Reported measurements

In the laboratory, TcF5 (orthorhombic) shows a unit cell of b = 5.8 Å.

In the laboratory, MnTe2 (cubic) shows a unit cell of a = 6.96 Å.

According to lab measurements, Ga6SnTe10 (rhombohedral) has a unit cell of a = 14.4 Å.

In the laboratory, Mg2VO4 (spinel) shows a unit cell of a = 8.4 Å.

In the laboratory, Cu2Mo6Cl14 (Pn-3) shows a unit cell of a = 12.77 Å.

According to lab measurements, La3InS6 (La3InS6 type) has a unit cell of b = 13.95 Å.

According to lab measurements, Cu11.25Sn0.75Sb4S13 (cubic) has a unit cell of a = 10.39 Å.

According to lab measurements, Al(PO3)3 (cubic) has a unit cell of a = 13.63 Å.

According to lab measurements, TiSi2 has a unit cell of a = 8.25 Å, b = 4.78 Å, c = 8.54 Å.

According to lab measurements, Mg3Mg2Al(Si3AlO10)(OH)8 (clinochlore) has a unit cell of a = 5.31 Å, b = 9.2 Å, c = 14.18 Å.

According to lab measurements, Nd (P63/mmc, hcp) has a unit cell of a = 3.66 Å.

According to lab measurements, PuCrO3 (GdFeO3 type) has a unit cell of a = 5.46 Å, b = 5.51 Å, c = 7.76 Å.